compound & method & unit cell \\
\hline
ZnO & experiment & a = 3.243 Å, c = 5.195 Å \\
CeCo3.1Ga1.9 (HoNi2.6Ga2.4 type) & experiment & a = 8.741 Å, c = 4.158 Å \\
LiAl(PO4)F (amblygonite) & experiment & a = 5.18 Å, b = 7.11 Å, c = 5.03 Å \\
YBa2Cu3O6.35 (tetragonal subcell from main reflections) & experiment & a = 3.865 Å \\
LaHg4 (cubic, similar to D8_1-3) & experiment & a = 10.97 Å \\
Yb0.066Co4Sb12 (Im-3, polycrystal, skutterudite) & experiment & a = 9.043 Å \\
NiTiO3 (R-3, ilmenite) & experiment & a = 5.044 Å, c = 13.819 Å \\
Cu2CdSiS4 (orthorhombic, low-temperature modification) & experiment & a = 7.597 Å \\